Reported measurements

| formula | standard entropy [J/(mol K)], lab-measured |
|---|---|
| Fe (Im-3m, α, bcc, 298 K) | 27.2 |
| ZrC (298 K) | 33.3 |
| CaNb2O6 (298.15 K) | 167.3 |
| RbF (298 K) | 73.7 |